Measured properties

In the laboratory, HgTe (298 K) shows an electron mobility of 24000 cm²/(V s).